Measured properties

[experimental] KI (intrinsic, 723 to 948 K): activation energy of ionic conduction = 1.62 eV
[experimental] Gd0.1Ce0.9O1.95 (ceramic, below 400 C, from sigma*T Arrhenius plot, sintered at 1400 C, for O): activation energy of ionic conduction = 0.77 eV
[experimental] Na2.5Al22O34.25 (β-alumina, for Na): activation energy of ionic conduction = 0.13 eV
[experimental] Ce0.83Dy0.14Ca0.03O1.90 (ceramic, total conductivity, for O): activation energy of ionic conduction = 0.94 eV
[experimental] AgBr (intrinsic, for Ag): activation energy of ionic conduction = 0.7842 eV
[experimental] NH4Br (powder, solid, from fit of sigma, 343 to 423 K): activation energy of ionic conduction = 0.83 eV
[experimental] Ag3SI (α, for Ag): activation energy of ionic conduction = 0.08 eV